Experiments find that NaBePO4 (at 589 nm, beryllonite, single value for birefringent crystal) has a refractive index of 1.56.
Experiments find that BaTiO3 (at 546 nm, tetragonal (4mm), in the basal plane) has a refractive index of 2.436.
Experiments find that MgF2 (film, antireflection coating) has a refractive index of 1.38.
Experiment gives RbTiOPO4 (middle principal value) a refractive index of 1.773.
Experiment gives NaYSiO4 (at 589 nm, along c) a refractive index of 1.804.
Experiments find that TiO2 (I41/amd, at 589 nm, anatase, average over directions, 298 K) has a refractive index of 2.52.
Experiment gives Au (at 400 nm) a refractive index of 1.45.
Experiment gives YAlO3 (orthorhombic perovskite, Pbnm, laser-doped, along b) a refractive index of 1.923.
Experiments find that PbMoO4 (at 633 nm, tetragonal, along c) has a refractive index of 2.25.
Experiments find that CaBePO4(OH) (at 589 nm, hydroxyl-herderite, colourless to yellow natural crystal, greatest principal value) has a refractive index of 1.645.
Experiments find that PdCl2 (at 589 nm, monoclinic, middle principal value) has a refractive index of 2.04.
Experiment gives Bi2O3 (P21/c, at 589 nm, α) a refractive index of 2.43.
Experiment gives ZnTe (at 2000 nm, cubic) a refractive index of 2.719.
Experiment gives (CaSO4)2(H2O) (at 589 nm, hexagonal-R, soluble-anhydrite type, artificial, in the basal plane) a refractive index of 1.558.
Experiments find that CrSi2 (film, at 400 nm, polycrystalline film) has a refractive index of 2.458.
Experiment gives Y2(SiO4)(CO3) (at 589 nm, iimoriite, triclinic mineral) a refractive index of 1.824.
Experiments find that Pb4CuSO4(OH)8 (at 589 nm, elyite, greatest principal value) has a refractive index of 1.994.
Experiments find that LiNbO3 (R3c, at 420 nm, 0.5 wt% MgO added, in the basal plane, 353 K) has a refractive index of 2.417.
Experiments find that Fe(UO2)2(AsO4)2(H2O)8 (at 589 nm, metakahlerite, least principal value) has a refractive index of 1.608.
Experiments find that CuFe2(SO4)4(H2O)6 (at 589 nm, ransomite, middle principal value) has a refractive index of 1.643.
Experiment gives Au (at 826.6 nm) a refractive index of 0.188.
Experiment gives LiKPt(CN)4(H2O)3 (at 589 nm, greatest principal value) a refractive index of 2.0405.
Experiments find that B(OH)3 (at 589 nm, middle principal value) has a refractive index of 1.456.
Experiments find that Mg3(BO3)2 (at 589 nm, kotoite, greatest principal value) has a refractive index of 1.67.
Experiment gives Fe2(TeO3)2(SO4)(H2O)3 (Pnma, at 589 nm, poughite, least principal value) a refractive index of 1.72.
Experiments find that CuUO4(H2O)2 (at 589 nm, vandenbrandeite, natural material, least principal value) has a refractive index of 1.765.
Experiments find that BaSe (extrapolated to infinite wavelength) has a refractive index of 2.146.
Experiment gives Mg5(CO3)4(OH)2(H2O)4 (at 589 nm, hydromagnesite) a refractive index of 1.527.
Experiment gives Ca5H2(AsO4)4(H2O)4 (at 589 nm, sainfeldite) a refractive index of 1.61.
Experiments find that LiK5Si2O7 (at 589 nm, least principal value) has a refractive index of 1.515.
Experiments find that Be3Al2Si6O18 (P6/mcc, at 589 nm, beryl, synthetic emerald, Cr-doped, in the basal plane) has a refractive index of 1.563.
Experiment gives (NH4)3IrCl6(H2O) (at 589 nm, orthorhombic, middle principal value) a refractive index of 1.714.